Laboratory data

In the laboratory, Ge (amorphous, calorimetric) shows a Debye temperature of 315 K. In the laboratory, Hg (solid, from specific heat between 1/2 and 3/4 of the Debye temperature, calorimetric) shows a Debye temperature of 96 K. In the laboratory, Au (low-temperature limit where available, calorimetric) shows a Debye temperature of 162 K. In the laboratory, (La0.91Sr0.09)2CuO4 (nominal O4, calorimetric) shows a Debye temperature of 360 K. In the laboratory, TlCl0.7Br0.3 (diffraction) shows a Debye temperature of 97 K. According to lab measurements, TiO2 (limit as T approaches 0 K) has a Debye temperature of 760 K. In the laboratory, InAs (calorimetric, 210 K) shows a Debye temperature of 301 K. According to lab measurements, C (diamond, approximate value) has a Debye temperature of 2200 K. In the laboratory, Np (orthorhombic, determined at low temperature) shows a Debye temperature of 188 K. In the laboratory, YbFe4Sb12 (Im-3, polycrystal, filled skutterudite, fit between 5 and 15 K, calorimetric) shows a Debye temperature of 190 K. According to lab measurements, C (diamond, Debye fit near T = 0.3 theta, calorimetric) has a Debye temperature of 2050 K. In the laboratory, TlCdF3 (Pm-3m, perovskite (cubic), from room-temperature elastic constants, Hill average, elastic, 298 K) shows a Debye temperature of 229.4 K. In the laboratory, LiCl (measured at about half the Debye temperature) shows a Debye temperature of 422 K. According to lab measurements, Sn (calorimetric) has a Debye temperature of 199 K. In the laboratory, Be (room temperature fit, calorimetric, 298 K) shows a Debye temperature of 1000 K. According to lab measurements, Mn (calorimetric) has a Debye temperature of 450 K. In the laboratory, NaI (from elastic constants extrapolated to 0 K, elastic, 0 K) shows a Debye temperature of 167 K. According to lab measurements, PtSb2 (approximate, n-type, n = 2.26e18 cm-3 at 77 K, calorimetric, 300 K) has a Debye temperature of 325 K. According to lab measurements, Be (calorimetric) has a Debye temperature of 1000 K. According to lab measurements, ZnO (P63mc, wurtzite, calorimetric, 300 K) has a Debye temperature of 440 K. According to lab measurements, Cr has a Debye temperature of 450 K. In the laboratory, Fe shows a Debye temperature of 420 K. According to lab measurements, Na0.9Mo6O17 (purple bronze, calorimetric) has a Debye temperature of 290 K. According to lab measurements, CsCl (Pm-3m, CsCl type, 298 K) has a Debye temperature of 176 K. In the laboratory, Cr (from heat capacity at T near half the Debye temperature, calorimetric) shows a Debye temperature of 430 K. According to lab measurements, KCl (from elastic constants, elastic) has a Debye temperature of 238 K. According to lab measurements, Al70.5Pd21Re6.5Mn2 (icosahedral quasicrystal, from T^3 coefficient, calorimetric) has a Debye temperature of 438.8 K. According to lab measurements, Sm0.1Co4Sb12 (filled skutterudite, nominal filling, 2.6% void occupancy found, diffraction) has a Debye temperature of 265 K. In the laboratory, Bi (from heat capacity at moderate temperatures, calorimetric) shows a Debye temperature of 111 K. According to lab measurements, Ge (from specific heat at half the Dulong-Petit value, calorimetric) has a Debye temperature of 350 K. According to lab measurements, PbTe (Fm-3m, rocksalt, overall, from mean square displacements, diffraction) has a Debye temperature of 135.2 K. According to lab measurements, Si (Fd-3m, diamond, 298 K) has a Debye temperature of 692 K.